Experimental results

Cu2SnTe3 (cubic, calculated from X-ray cell) was studied experimentally, and its density equals 6.29 g/cm³.

As measured, Ca0.75Na0.25Al1.75Si2.25O8 (bytownite, triclinic, given as specific gravity) is found to have a density of 2.73 g/cm³.